Reported measurements

[lab-measured] Gd2(SO4)3(H2O)8 (monoclinic): density = 3.031 g/cm³
[lab-measured] Cu41Sn11 (F-43m, δ, Cu41Sn11 type): density = 8.83 g/cm³
[lab-measured] PbCrO4 (crocoite): density = 5.99 g/cm³
[lab-measured] C60 (fullerene): density = 1.72 g/cm³
[lab-measured] V2O3 (R-3c, karelianite, corundum type, X-ray density): density = 5.016 g/cm³
[lab-measured] CuCl2(H2O)2 (Pmna, directly measured density): density = 2.49 g/cm³
[lab-measured] Cu2CoSnS4 (tetragonal, calculated from lattice parameters): density = 4.577 g/cm³
[lab-measured] NaNO3 (hexagonal, 298 K): density = 2.26 g/cm³
[lab-measured] Na6Mg2(SO4)(CO3)4 (Fd-3, tychite, calculated from X-ray cell): density = 2.59 g/cm³
[lab-measured] AgFe2S3 (Cmce, sternbergite, calculated from X-ray cell): density = 4.275 g/cm³
[lab-measured] Co2SiO4 (rhombic): density = 4.63 g/cm³
[lab-measured] Bi2S3 (bismuthinite, 299 K): density = 6.808 g/cm³
[lab-measured] Ca4Si2O6(CO3)(OH)2 (fukalite, measured specific gravity): density = 2.77 g/cm³
[lab-measured] Cs2Sn2O3 (Pnma, orthorhombic): density = 4.84 g/cm³
[lab-measured] TlAsS2: density = 5.53 g/cm³
[lab-measured] WC (given as specific gravity): density = 15.6 g/cm³
[lab-measured] PbFe3(AsO4)(SO4)(OH)6 (R-3m, beudantite, X-ray density): density = 4.49 g/cm³
[lab-measured] Ag2Ba6CdSn4S16 (cubic, calculated from X-ray cell): density = 4.44 g/cm³
[lab-measured] RbCd4Ga5Se12 (hexagonal setting of rhombohedral cell, calculated from X-ray cell): density = 5.218 g/cm³
[lab-measured] SiI4: density = 4.1 g/cm³
[lab-measured] Se (hexagonal, 293 K): density = 4.81 g/cm³
[lab-measured] SnO: density = 6.25 g/cm³
[lab-measured] GeF2 (orthorhombic, 298 K): density = 3.64 g/cm³
[lab-measured] Gd3Fe5O12 (Ia-3d, garnet, theoretical density from lattice constant): density = 6.436 g/cm³